Values from experiment

In the laboratory, AlN (ceramic, 5 wt% Y2O3 sintering aid, not annealed, 298 K) shows a thermal conductivity of 174 W/(m K).
In the laboratory, SiO2 (amorphous, vitreous, 100 K) shows a thermal conductivity of 0.674 W/(m K).
According to lab measurements, Mo (373 K) has a thermal conductivity of 135.1 W/(m K).
According to lab measurements, Sn (pure, 173 K) has a thermal conductivity of 74.4 W/(m K).
In the laboratory, YB6 (ceramic, lattice part, Wiedemann-Franz electronic part subtracted, hot-pressed sample, 298 K) shows a thermal conductivity of 12.6 W/(m K).
In the laboratory, Cd (polycrystal, 473 K) shows a thermal conductivity of 91 W/(m K).
According to lab measurements, NaF (298 K) has a thermal conductivity of 21.1 W/(m K).
In the laboratory, Cr (bcc, 293 K) shows a thermal conductivity of 90 W/(m K).
In the laboratory, La (301 K) shows a thermal conductivity of 13.8 W/(m K).
In the laboratory, Zn (polycrystal, redistilled, cast, 223 K) shows a thermal conductivity of 112.7 W/(m K).
According to lab measurements, C (Fd-3m, diamond, synthetic, isotopically enriched, 0.1% 13C, 104 K) has a thermal conductivity of 41000 W/(m K).
In the laboratory, CuO (298 K) shows a thermal conductivity of 13.5 W/(m K).
According to lab measurements, SnSe (lattice part, undoped, along c, 700 K) has a thermal conductivity of 1 W/(m K).
In the laboratory, CsBr (373 K) shows a thermal conductivity of 0.77 W/(m K).
According to lab measurements, Hf0.65Zr0.35Ni0.85Pt0.15Sn0.98Sb0.02 (polycrystal, half-Heusler, lattice part, approximate, levitation melted and spark plasma sintered) has a thermal conductivity of 3.2 W/(m K).
According to lab measurements, Al2O3 (ceramic, 99.5% Al2O3, 3.90 g/cm3, 573 K) has a thermal conductivity of 15.91 W/(m K).
In the laboratory, Al2O3 (ceramic, dense, 373 K) shows a thermal conductivity of 30.14 W/(m K).
In the laboratory, MoS2 (bulk, along c) shows a thermal conductivity of 4 W/(m K).
In the laboratory, U (polycrystal, 200 K) shows a thermal conductivity of 25.1 W/(m K).
According to lab measurements, Ag (Fm-3m, fcc) has a thermal conductivity of 425 W/(m K).
According to lab measurements, ZrNiSn (half-Heusler, 298 K) has a thermal conductivity of 11.14 W/(m K).
According to lab measurements, P (cubic, 298 K) has a thermal conductivity of 0.2 W/(m K).
In the laboratory, Ni0.78Cr0.22 (approximate, alloy composition given in wt%, 373 K) shows a thermal conductivity of 14 W/(m K).
According to lab measurements, AgCl (373 K) has a thermal conductivity of 1.1 W/(m K).